Experimental results

compound & method & magnetic anisotropy constant [MJ/m³] \\
\hline
Ni (fcc, K1, 4.2 K) & experiment & -0.13 \\
Bi0.8Ca2.2Fe3.9V1.1O12 (garnet, 293 K) & experiment & -0.00034 \\
Ga0.442Fe2.535O4 (K1, 200 K) & experiment & -0.012 \\
MnFe2O4 (spinel, K1, 77 K) & experiment & -0.018 \\
Fe3C (Pnma, cementite, magnetocrystalline anisotropy energy) & experiment & 0.33 \\
Mn0.742Fe2.241O4 (K1, 290 K) & experiment & 0.00049 \\
FeNi (tetragonal CuAu-type, partially ordered regions, neutron-irradiated at 295 C in a field, deduced by domain analysis, along c) & experiment & 1.4 \\
Ni0.58Mn0.17Fe2.25O4 (298 K) & experiment & -0.0047 \\
YCo5 (uniaxial Ku, rounded to one digit) & experiment & 6 \\
Y2Fe17N3 (4.2 K) & experiment & -1.3 \\
CuFe2O4 (cubic, 298 K) & experiment & -0.006 \\
Mn0.62Ga0.38 (P4/mmm, film, L1_0, uniaxial Ku, on Cr (001), 300 K) & experiment & 1 \\
Co (uniaxial, easy axis c) & experiment & 0.6 \\
YFe11Ti (I4/mmm, ThMn12 type) & experiment & 0.89 \\
Y2Co17 (hexagonal, 298 K) & experiment & -0.29 \\
Fe3O4 (Fd-3m, magnetite, inverse spinel, K1, 298 K) & experiment & -0.011 \\
CoPt (P4/mmm, L1_0, K1) & experiment & 4.9 \\
Mg0.94Fe2.06O4 (low saturation magnetisation sample, 77 K) & experiment & -0.013 \\
Gd0.21(Fe0.77Co0.23)0.79 (amorphous, film, uniaxial Ku, positive for perpendicular easy axis, evaporated film, 298 K) & experiment & 0.022 \\
MnAlGe (tetragonal) & experiment & 0.65 \\
BaZnMnFe16O27 (P63/mmc, polycrystal, W, K1, crystal-oriented sample, 293 K) & experiment & 0.19 \\
Gd2.1Co16.8 (R-3m, Th2Zn17 type, K1, 298 K) & experiment & 0.3 \\
Mn0.28Zn0.19Fe2.53O4 (200 K) & experiment & -0.02 \\
Y2Fe17N2.5 (4.2 K) & experiment & -1.3 \\
GdCo5 (uniaxial anisotropy energy Ku) & experiment & 4 \\
Ho3Fe5O12 (80 K) & experiment & -0.08 \\
Fe (α, K1) & experiment & 0.05 \\
Fe0.50Ni0.05Pt0.45 (P4/mmm, film, L1_0, 298 K) & experiment & 4.4 \\
YFeO3 (orthorhombic perovskite, uniaxial perpendicular anisotropy Ku, 293 K) & experiment & 0.053 \\
Fe0.9035Si0.0965 (K1, 298 K) & experiment & 0.029 \\
Co (P63/mmc, hcp, approximate magnitude of K1, easy axis c) & experiment & 0.45 \\
CoFe2O4 (powder, inverse spinel) & experiment & 0.18 \\